Experimental results

UGaNi (P-62m, Fe2P type, 298 K) was studied experimentally, and its unit cell equals c = 4.012 Å.
NdFeAsO0.85F0.15 (P4/nmm, ZrCuSiAs type) was studied experimentally, and its unit cell equals a = 3.954 Å, c = 8.54 Å.